The gap of Cs2LiYBr6 is about 5.7 eV.

Consider Y2Ta2O5N2, which has a gap of around 2.2 eV.

For YNi5, the gap is zero.

Ru2Y is a metal ($E_g$ = 0 eV).

Tl3Y has no gap: it is a metal.

YPd2Pb is a metal ($E_g$ = 0 eV).

MgY6Si2S14 is a semiconductor whose gap is 2.26 eV.

The gap of B4Ru4Y is 0 eV, as it is metallic.

$E_g$(KY(WO4)2) = 4.3 eV.

YP is known to have a gap of around 1.0 eV.